TmNiGa (TiNiSi type) by measurement -> unit cell a = 6.749 Å, b = 4.248 Å, c = 7.279 Å
Fe2O3 (α, 298 K) by measurement -> unit cell a = 5.035 Å, c = 13.749 Å